NH4NO3 (Pmmn, at 502 nm, orthorhombic, stable -18 to 32 C, middle principal value) | measured | refractive index 1.623
Ca6Si3O12(H2O) (at 589 nm, least principal value) | measured | refractive index 1.65
CoSO4(H2O)5 (at 589 nm, triclinic, least principal value) | measured | refractive index 1.53
KUO2VO4 (at 589 nm, middle principal value) | measured | refractive index 1.98
Mg2SiO4 (Pnma, at 589 nm, forsterite, middle principal value) | measured | refractive index 1.65
Pt (film, at 589 nm, fired-on layer) | measured | refractive index 1.76
ErFeO3 (at 445500 nm, orthoferrite, at 673 GHz, along b, 300 K) | measured | refractive index 4.83
Na2Ca2Si9Al6O30(H2O)8 (at 589 nm, mesolite, least principal value, 298 K) | measured | refractive index 1.5048
Al2SiO4F2 (at 656.3 nm, topaz, least principal value) | measured | refractive index 1.6132
W (film, at 550 nm, layer in multilayer stack) | measured | refractive index 3.83
Ge (at 2060 nm, cubic) | measured | refractive index 4.1
NaF (film, mean over transparent range 0.13-19 um) | measured | refractive index 1.3
Ge (mean over infrared transmission region) | measured | refractive index 4
NH4Eu(SeO4)2 (at 589 nm, greatest principal value) | measured | refractive index 1.705
PbO (at 589 nm, biaxial crystal, middle principal value) | measured | refractive index 2.61
Mn3O4 (I41/amd, at 589 nm, hausmannite, greatest principal value) | measured | refractive index 2.46
KCl (at 3000 nm) | measured | refractive index 1.4737
CaAl2(PO4)2(OH)2(H2O) (at 589 nm, gatumbaite, greatest principal value) | measured | refractive index 1.639
Y2O3 (at 589 nm, 6-coordinate polymorph) | measured | refractive index 1.915
Sb2S2O (at 589 nm, kermesite, anisotropic crystal) | measured | refractive index 2.75
CaZrSi6O15(H2O)2.5 (at 589 nm, armstrongite, greatest principal value) | measured | refractive index 1.573
Al(OH)3 (at 589 nm, II, middle principal value) | measured | refractive index 1.577
(NH4)2MgH2(PO4)2(H2O)4 (Pbca, at 589 nm, schertelite, middle principal value) | measured | refractive index 1.515
ZnS (at 656 nm, multispectral grade) | measured | refractive index 2.342